Table 4. Energy gap of some solids
Material	$E_g$ (eV)
Na4MgGe2Se6	2.53
Rb2Ag2GeSe4	1.83
K4GeSe4	2.46
K3GeS3(OH)(H2O)	3.7